Laboratory data

When NH4Br (solid, 260 K) is measured, the elastic constant C44 is 7.73 GPa.